Reported measurements

compound & method & density [g/cm³] \\
\hline
Rh3Si4 (orthorhombic) & experiment & 7.075 \\
As4S (duranusite, calculated from cell) & experiment & 4.5 \\
TbAl & experiment & 6.621 \\
(NH4)3ThF7 (Pnma, calculated from X-ray cell) & experiment & 3.57 \\
Ti (hcp, commercially pure titanium TA2) & experiment & 4.51 \\
SbCl3 (orthorhombic, 298 K) & experiment & 3.14 \\
RuAsS (P21/c, arsenopyrite type, 298 K) & experiment & 7.08 \\
PO2 & experiment & 2.5 \\
NaCu2(OH)(SO4)2(H2O) (natrochalcite) & experiment & 3.48 \\
NaCa2Mn2As3O12 (Ia-3d, manganberzeliite, garnet) & experiment & 4.46 \\
ZnGa2Te4 (defect chalcopyrite (uncertain)) & experiment & 5.67 \\
NaBF3OH (P63) & experiment & 2.38 \\
AlN (ceramic, true specific gravity) & experiment & 3.26 \\
S (P21/c, beta monoclinic, 298 K) & experiment & 1.96 \\
NbC (Fm-3m, NaCl type, X-ray density) & experiment & 7.79 \\
Ca2NaHSi3O9 (P-1, pectolite, calculated from X-ray cell) & experiment & 2.888 \\
Gd3Ga5O12 (Cr, Ce-doped scintillator) & experiment & 7 \\
Fe (γ (fcc), 1273 K) & experiment & 7.63 \\
Al2PO4(OH)3 (augelite, from specific gravity) & experiment & 2.7 \\
LaPbBiOS3 (polycrystal, tetragonal, calculated from X-ray cell) & experiment & 6.6724 \\
ZnPb10(SO4)6(SiO4)2(OH)2 (raygrantite, triclinic, calculated from X-ray cell) & experiment & 6.374 \\
KAlSi3O8 (potassium feldspar (orthoclase), specific gravity of mineral) & experiment & 2.6 \\
CuSO4(H2O)5 (particle specific gravity) & experiment & 2.3 \\
Fe3C (cementite) & experiment & 7.662 \\